Barium metaborate has a 6.2 eV band gap.

The band gap of Cr2B5 is 0 eV, as it is metallic.